Experimental results

LiNbO3 (rhombohedral, 3m, r22, unclamped) was studied experimentally, and its Pockels coefficient equals 7 pm/V.